Laboratory data

- Ge: elastic constant C11 (measured) 128.4 GPa